{"formula": "Bi0.5Na0.5Ti0.95Mn0.05O3 (film, perovskite, sol-gel film on LaNiO3/Si, some pores)", "source": "experimental", "breakdown field [kV/cm]": 1384}
{"formula": "Al2O3 (ceramic, 298 K)", "source": "experimental", "breakdown field [kV/cm]": 100}
{"formula": "PbZrO3 (film, perovskite, 260-270 nm film with thin LaNiO3 interlayer on Pt/Ti/SiO2/Si, Weibull 63.2%)", "source": "experimental", "breakdown field [kV/cm]": 664.4}
{"formula": "SiC", "source": "experimental", "breakdown field [kV/cm]": 2500}